Experimental results

compound	core-level binding energy (experimental) [eV]
C (graphite, 1s, for C)	284.7
Ga (2p1/2, relative to Fermi level, for Ga)	1143.2
SrCO3 (powder, 1s, for O)	531.5
PdF2 (cubic (fluorite-type), 1s, component 1 of 2, for F)	684.7
SnO2 (film, 1s, nanocrystalline sol-gel film, for O)	531.06
Ce0.8Zr0.2O2 (O 1s, lattice oxygen, sample mixed with soot, under 1 mbar Ar or O2, for O, 823 K)	528.7
FeOOH (Fe 2p, for Fe)	710.5
Rb (N2, for Rb)	15
TiN (Ti 2p3/2, for Ti)	455.6
Tc (4s, for Tc)	68
Co (3p, for Co)	60
BiVO4 (Bi 4f7/2, for Bi)	159.75